Reported measurements

| formula | static permittivity, measured |
|---|---|
| Al2O3 (sapphire, in the basal plane, 77 K) | 9.4 |